Experimental results

[measured] AlO(OH) (böhmite): density = 3.05 g/cm³
[measured] LiH (relative density): density = 0.78 g/cm³
[measured] SrAl3(PO4)(HPO4)(OH)6 (hamlinite): density = 3.2 g/cm³
[measured] Ca3(VO4)2(H2O)8.5 (tetragonal): density = 2.14 g/cm³
[measured] Pb(OH)Cl (laurionite, synthetic, specific gravity, 288 K): density = 6.241 g/cm³
[measured] Na2Al2Si3O10(H2O)2 (natrolite, 298 K): density = 2.25 g/cm³
[measured] Fe (293 K): density = 7.874 g/cm³
[measured] Na2GeO3 (295 K): density = 3.31 g/cm³
[measured] Cu (half-hard temper): density = 8.91 g/cm³
[measured] AgGaGe1.5Se5 (orthorhombic, calculated from X-ray cell): density = 5.122 g/cm³
[measured] C (Fd-3m, film, diamond, CVD diamond): density = 3.52 g/cm³
[measured] ThO2 (298 K): density = 9.86 g/cm³
[measured] Np (α, 298 K): density = 20.35 g/cm³
[measured] MgAl2(PO4)2(OH)2 (lazulite, mean specific gravity of gem material): density = 3.1 g/cm³
[measured] SiC (polycrystal, CVD material): density = 3.2 g/cm³
[measured] Cs2ZnSn3S8 (β, cubic, calculated from X-ray cell): density = 3.795 g/cm³
[measured] ICl (β, 273 K): density = 3.66 g/cm³
[measured] MnF2 (P42/mnm, rutile, X-ray density, 298 K): density = 3.922 g/cm³
[measured] Cs3MnCl5 (I4/mcm, Cs3CoCl5 type): density = 3.3 g/cm³
[measured] GaTe (1025 K): density = 5.338 g/cm³
[measured] BeO (ceramic, 99.9% pure, 0.6% porosity): density = 2.99 g/cm³
[measured] P (red): density = 2.37 g/cm³
[measured] VB2 (hexagonal, theoretical (X-ray) density): density = 5.07 g/cm³
[measured] Gd2Si2O7 (triclinic): density = 6 g/cm³
[measured] Cr (Im-3m, bcc, 293 K): density = 7.1 g/cm³
[measured] Bi2Te3 (R-3m, tellurobismuthite): density = 7.815 g/cm³
[measured] Fe2O3 (γ, maghemite): density = 4.87 g/cm³
[measured] NiTiO3: density = 5.097 g/cm³
[measured] FeTiH1.0 (298 K): density = 5.88 g/cm³
[measured] CdSe (P63mc, wurtzite): density = 5.67 g/cm³
[measured] Fe2O3 (R-3c, hematite, approximate specific gravity of mineral): density = 5.1 g/cm³
[measured] Y0.6Si9.2Al2.8O1.1N14.9 (P31c, α'-sialon (α-Si3N4 type), observed density): density = 3.28 g/cm³